Values from experiment

formula, source, linear thermal expansion coefficient [10⁻⁶/K]
CsI (CsCl type), measured, 48
"Al2O3 (in the basal plane, 673 K)", measured, 7.6
"Sn (white, along c, 293 K)", measured, 33
Si (400 K), measured, 3.3
SiC (6H), measured, 4.2
"Pu (Fm-3m, δ, along a, 593 to 693 K)", measured, -8.6
Pb (83 to 290 K), measured, 27
"Al2O3 (ceramic, 99% alumina, 273 to 573 K)", measured, 6.6
"TiO2 (P42/mnm, ceramic, rutile)", measured, 8
"UO2 (ceramic, 298 to 1873 K)", measured, 11
TiC (nominal average value), measured, 7.2
"ThSiO4 (β, monoclinic, along c, 573 K)", measured, 3.6